Laboratory data

Na0.46K0.46Ba0.06Bi0.01Li0.01Nb0.92Zr0.06Ti0.02O3 by measurement -> piezoelectric coefficient d33 420 pC/N
Pb(Zn0.3333Nb0.6667)O3 (perovskite, effective coefficient along cut direction, along [111]) by measurement -> piezoelectric coefficient d33 83 pC/N
BaTiO3 (tetragonal (4mm)) by measurement -> piezoelectric coefficient d33 85.6 pC/N
PbZn0.31Nb0.62Ti0.07O3 (rhombohedral perovskite, poled along [011], along [011]) by measurement -> piezoelectric coefficient d33 1150 pC/N